Measurements on PbF2 (cubic) yield a heat of fusion of 13 kJ/mol.
Measurements on WCl5 (difference of second-law sublimation and vaporization enthalpies) yield a heat of fusion of 21 kJ/mol.
Measurements on NaOH yield a heat of fusion of 5.8 kJ/mol.
Measurements on Bi2O3 yield a heat of fusion of 15 kJ/mol.
By experiment, one obtains for K3NdI6 a heat of fusion of 31 kJ/mol.
By experiment, one obtains for Pr (β) a heat of fusion of 6.9 kJ/mol.
By experiment, one obtains for GaSb a heat of fusion of 65 kJ/mol.
Measurements on Ba3(PO4)2 yield a heat of fusion of 78 kJ/mol.
Measurements on HNO3(H2O)3 (solid) yield a heat of fusion of 29 kJ/mol.
By experiment, one obtains for VO2 (tetragonal) a heat of fusion of 57 kJ/mol.
Measurements on H2O (ice) yield a heat of fusion of 6 kJ/mol.
Measurements on NbCl5 yield a heat of fusion of 36 kJ/mol.
Measurements on Ar (solid, at triple point) yield a heat of fusion of 1.2 kJ/mol.
Measurements on Li2Si2O5 yield a heat of fusion of 61 kJ/mol.
Measurements on GdI3 yield a heat of fusion of 54 kJ/mol.
By experiment, one obtains for Na2SO4 a heat of fusion of 23 kJ/mol.